When K2S5 (triclinic) is measured, the formation enthalpy is -475 kJ/mol.